Laboratory data

Task: give the experimental result for Er3Fe5O12 (Ia-3d, garnet, along [100], 298 K).
Answer: saturation magnetostriction 2 10⁻⁶

Task: give the experimental result for Fe83Ga17 (polycrystal, parallel minus perpendicular strain (3/2 lambda_s), textured rolled sheet, sulfur annealed 1200 C).
Answer: saturation magnetostriction 157 10⁻⁶

Task: give the experimental result for Mn0.6Fe2.4O4 (spinel, along [111], 293 K).
Answer: saturation magnetostriction 45 10⁻⁶

Q: What saturation magnetostriction has been measured for Ni0.80Fe0.20 (Fm-3m, fcc (A1), approximate)?
A: 2 10⁻⁶.

Q: What saturation magnetostriction has been measured for Mn1.05Fe1.95O4 (along [111], 293 K)?
A: 4 10⁻⁶.

Task: give the experimental result for Ti0.04Fe2.96O4 (along [111], 173 K).
Answer: saturation magnetostriction 72 10⁻⁶

Q: What saturation magnetostriction has been measured for Fe78Mo2B20 (amorphous)?
A: 29 10⁻⁶.

Q: What saturation magnetostriction has been measured for Mn1.05Fe1.95O4 (Fd-3m, spinel, along [100], 293 K)?
A: -28 10⁻⁶.

Task: give the experimental result for Co96B4 (P63/mmc, film, hcp, electroless film).
Answer: saturation magnetostriction -1 10⁻⁶

Q: What saturation magnetostriction has been measured for Mn0.98Fe1.86O4 (Fd-3m, spinel, along [100])?
A: -35 10⁻⁶.

Q: What saturation magnetostriction has been measured for Mn1.05Fe1.95O4 (along [111], 173 K)?
A: 10 10⁻⁶.

Q: What saturation magnetostriction has been measured for Ni0.386Fe0.614 (cooled at 1.2 C/h, more nearly ordered, along [111], 298 K)?
A: 27 10⁻⁶.

Q: What saturation magnetostriction has been measured for Ni77.1Mn22.7 (polycrystal, slowly cooled, ordered, 290 K)?
A: 1.8 10⁻⁶.

Task: give the experimental result for Fe0.789Cr0.211 (along [111], 293 K).
Answer: saturation magnetostriction -3 10⁻⁶

Task: give the experimental result for Ni97.1Co0.75W1.65 (polycrystal, 290 K).
Answer: saturation magnetostriction -22 10⁻⁶

Q: What saturation magnetostriction has been measured for Ni85.6Co0.5Fe10.0Cr3.9 (polycrystal, 290 K)?
A: -4.9 10⁻⁶.